Values from experiment

Task: give the experimental result for Cu0.518Zn0.482 (298 K).
Answer: elastic constant C11 129.04 GPa

Task: give the experimental result for CuZn (Pm-3m, B2).
Answer: elastic constant C11 119 GPa

Q: What elastic constant C11 has been measured for Pt (Fm-3m, fcc)?
A: 358 GPa.

Task: give the experimental result for CdGeAs2.
Answer: elastic constant C11 98 GPa